Reported measurements

ZrZn2 | experimental | magnetic order ferromagnetic
HoSb (Fm-3m, NaCl type) | experimental | magnetic order antiferromagnetic
BaMnF4 (canted, very weak ferromagnetic moment) | experimental | magnetic order antiferromagnetic
UGeTe | experimental | magnetic order antiferromagnetic
Ba0.5Sr0.5Fe12O19 (ceramic, M-type hexaferrite) | experimental | magnetic order ferrimagnetic
UAs (type I) | experimental | magnetic order antiferromagnetic
TmFe4B | experimental | magnetic order ferrimagnetic
Ce1.5Nd1.5Al (polycrystal, hexagonal) | experimental | magnetic order ferromagnetic
Cs3MnCl5 (I4/mcm, Cs3CoCl5 type) | experimental | magnetic order antiferromagnetic
Cu2MnAl (Heusler, atomically ordered state) | experimental | magnetic order ferromagnetic
Pt48Mn52 (film) | experimental | magnetic order antiferromagnetic
NpAs (type-I structure below 142 K) | experimental | magnetic order antiferromagnetic